Values from experiment

composition, source, unit cell
"Y6Ge2.5S14 (hexagonal, Dy6Ge2.5S14 type)", lab-measured, "a = 9.73 Å, c = 5.82 Å"
"MnS (P63mc, γ, zincite type)", lab-measured, "a = 3.976 Å, c = 6.432 Å"
"FePt (P4/mmm, film, L1_0, annealed, strained in FePt/Au multilayer)", lab-measured, a = 3.88 Å
Be2SiO4 (R-3), lab-measured, "a = 12.42 Å, c = 8.24 Å"
SrAl3(PO4)(PO3OH)(OH)6 (goyazite), lab-measured, c = 16.65 Å
"CsMgF3 (P63/mmc, 6L hexagonal perovskite, metastable high-pressure form II)", lab-measured, "a = 6.04 Å, c = 14.45 Å"
"LiAlSi4O10 (high-temperature quartz type (β-eucryptite type) solid solution, roasted natural petalite, hexagonal cell with doubled c axis)", lab-measured, "a = 5.13 Å, c = 10.89 Å"
"SiB4 (rhombohedral, B4C type, hexagonal axes)", lab-measured, "a = 6.35 Å, c = 12.69 Å"
"BaB2O4 (β, monoclinic cell setting)", lab-measured, "a = 11.135 Å, c = 8.381 Å"
NiSO4(H2O) (dwornikite), lab-measured, "a = 6.824 Å, b = 7.594 Å, c = 7.457 Å"
"FeS (P63/mmc, NiAs type)", lab-measured, "a = 3.43 Å, c = 5.86 Å"
"CuInSe2 (I-42d, chalcopyrite)", lab-measured, "a = 5.79 Å, c = 11.62 Å"